Laboratory data

compound	unit cell (lab-measured)
(Mo0.296Nb0.704)5Si3 (I4/mcm, powder, W5Si3 type)	c = 5.037 Å
NH4Fe(SO4)2 (P321, sabieite)	a = 4.82 Å, c = 8.17 Å